By experiment, one obtains for Y2O3 (293 to 1273 K) a linear thermal expansion coefficient of 7.2 10⁻⁶/K. Measurements on Al2O3 (sapphire, along c, 500 K) yield a linear thermal expansion coefficient of 7.9 10⁻⁶/K. Measurements on AlN (ceramic, 298 to 773 K) yield a linear thermal expansion coefficient of 5.2 10⁻⁶/K. Measurements on CoMn2O4 (spinel, 1073 K) yield a linear thermal expansion coefficient of 7 10⁻⁶/K.